What is the band gap of nickelous fluoride? It is 9.0 eV.

Rubidium fluoride is characterized by a band gap of 10.3 eV.